What is the band gap of YNi₅? It has none, as it is a metal. For Y₂C₂Br₂, the band gap is zero.